compound	saturation magnetisation (measured) [T]
Fe0.93Al0.07 (3.5 wt% Al)	1.9
Gd0.54V0.46 (amorphous, 4.2 K)	1.5
CoFe2O4 (bulk, 0 K)	0.6
BaBi0.45(CoTi)1.2Fe9.15O19 (ceramic, M-type hexaferrite, 94.9% dense, sintered at 920 C, 298 K)	0.33
Fe (α, 298 K)	2.1
Sr2FeMoO6 (tetragonal double perovskite, low-temperature limit)	0.34
Ni80Fe20 (film, PVD film)	1
CrTe (298 K)	0.31
Er1.99Gd1.01Ga0.22Fe4.78O12 (Ia-3d, film, garnet, LPE epitaxial film on {111} Gd3Ga5O12)	0.015
BaFe12O19 (film, M-type hexaferrite, 400 nm PLD film on MgO-buffered 6H-SiC)	0.44
EuO (0 K)	2.4
Ni0.8Fe0.2 (fcc, 0 K)	1.2
Co2MnGe (bulk)	1.3
Li0.5Fe2.5O4 (298 K)	0.39
Fe3O4 (magnetite)	0.64
Fe (extrapolated to 0 K, 0 K)	2.2
Y2Co14B (293 K)	1
Ni80Fe20 (298 K)	1
MnAl	0.7
Co1.02Fe1.98O4 (Fd-3m, ceramic, spinel, as sintered at 1350 C, furnace cooled)	0.53
LuFeO3 (weak ferromagnetism of canted antiferromagnet)	0.012
Ni0.774Cr0.042Fe0.184	0.8
HfO2 (film, approximate; defect-related ferromagnetism, undoped 220 nm laser-ablated film on YSZ, field in plane, 300 K)	0.038
CoCrFeNi (50 K)	0.2